{"formula": "Si (for As, 1223 to 1423 K)", "source": "experimental", "diffusion prefactor D0 [cm²/s]": 35}